- KBr: bulk plasmon energy (lab-measured) 13.2 eV
- Cd: bulk plasmon energy (lab-measured) 9.3 eV
- Be (most intense loss band): bulk plasmon energy (lab-measured) 19 eV
- Ca: bulk plasmon energy (lab-measured) 8.8 eV
- C (amorphous, amorphous carbon; averaged over plasmon momenta): bulk plasmon energy (lab-measured) 25 eV
- Li: bulk plasmon energy (lab-measured) 7.12 eV
- Na (film, volume plasmon, from optical measurements): bulk plasmon energy (lab-measured) 5.69 eV
- Tl: bulk plasmon energy (lab-measured) 9.6 eV
- CeB6: bulk plasmon energy (lab-measured) 2 eV
- CdSnP2 (maximum of energy loss function, thinned crystal about 50 nm): bulk plasmon energy (lab-measured) 15.7 eV
- Ni (most intense loss band, displaced and broadened by interband transitions): bulk plasmon energy (lab-measured) 23 eV
- GeSe (bulk, experimental plasma frequency): bulk plasmon energy (lab-measured) 17.3 eV